Measured properties

When TiC (estimated from observed dislocation dissociation) is measured, the stacking-fault energy is 0.169 J/m².

Researchers measured Al (approximate value) and found that its stacking-fault energy is 0.166 J/m².

Researchers measured Cu0.8Zn0.2 (intrinsic fault, 298 K) and found that its stacking-fault energy is 0.018 J/m².

Researchers measured Al2O3 ((11-20) face, isolated partial-dislocation pair in deformed crystal) and found that its stacking-fault energy is 0.28 J/m².

When CrMnFeCoNi (fcc) is measured, the stacking-fault energy is 0.03 J/m².

When Rh (Fm-3m, fcc) is measured, the stacking-fault energy is 0.33 J/m².

Researchers measured Ag0.962Mn0.038 (intrinsic fault, 298 K) and found that its stacking-fault energy is 0.021 J/m².

Researchers measured Cu0.64Zn0.36 (298 K) and found that its stacking-fault energy is 0.0111 J/m².

When Ag0.87Mn0.13 (intrinsic fault, 298 K) is measured, the stacking-fault energy is 0.022 J/m².

When Ag0.98Zn0.02 (intrinsic fault, 298 K) is measured, the stacking-fault energy is 0.019 J/m².

When CdTe (F-43m, sphalerite) is measured, the stacking-fault energy is 0.01 J/m².

Researchers measured Cu2NiZn (fcc, node analysis with core parameter 0.5) and found that its stacking-fault energy is 0.029 J/m².

Researchers measured Cu (ccp) and found that its stacking-fault energy is 0.041 J/m².

When Cu0.768Al0.100Zn0.132 is measured, the stacking-fault energy is 0.007 J/m².

When Cu0.98Al0.02 is measured, the stacking-fault energy is 0.038 J/m².

Researchers measured (Cu0.895Al0.105)0.94Mn0.06 (intrinsic fault, 298 K) and found that its stacking-fault energy is 0.015 J/m².